composition	melting point (experimental) [°C]
Cu2FeGeS4 (congruent)	996
MoOCl4	105